Values from experiment

As measured, MoI3 (for Mo, 298 K) is found to have an effective paramagnetic moment of 1.4 μB.
CoSe2 (Pa-3, polycrystal, pyrite, Curie-Weiss fit above 300 K, for Co) was studied experimentally, and its effective paramagnetic moment equals 1.72 μB.
ReCl5 (from chi*T at the stated temperature, no Weiss correction, for Re, 302 K) was studied experimentally, and its effective paramagnetic moment equals 1.88 μB.
Ho3Ni7B2 (P63/mmc, for Ni) was studied experimentally, and its effective paramagnetic moment equals 1.11 μB.
K3Cr(NCS)6 (for Cr, 295 K) was studied experimentally, and its effective paramagnetic moment equals 3.79 μB.
EuCl2 (for Eu) was studied experimentally, and its effective paramagnetic moment equals 7.9 μB.
As measured, EuB6 (CaB6 type, for Eu, 80 to 200 K) is found to have an effective paramagnetic moment of 8.1 μB.
HoAl1.76Ni0.24 (for Ho) was studied experimentally, and its effective paramagnetic moment equals 11.5 μB.
YCo3B2 (Curie-Weiss fit above 350 K, for Co) was studied experimentally, and its effective paramagnetic moment equals 1.34 μB.
FeCl2 (approximate, for Fe, 298 K) was studied experimentally, and its effective paramagnetic moment equals 5.4 μB.
(NH4)2FeF5(H2O) (for Fe, 298 K) was studied experimentally, and its effective paramagnetic moment equals 5.91 μB.
As measured, NiTiO3 (R-3, ilmenite, for Ni) is found to have an effective paramagnetic moment of 3.16 μB.
GdNiSn (Pnma, TiNiSi type, for Gd) was studied experimentally, and its effective paramagnetic moment equals 8.8 μB.
As measured, CeMo6S8 (Chevrel phase, near room temperature, for Ce, 298 K) is found to have an effective paramagnetic moment of 2.34 μB.
As measured, SmS (for Sm, 298 K) is found to have an effective paramagnetic moment of 3.46 μB.
As measured, UCu5 (F-43m, AuBe5 type, Curie-Weiss fit 100-800 K, for U) is found to have an effective paramagnetic moment of 3.46 μB.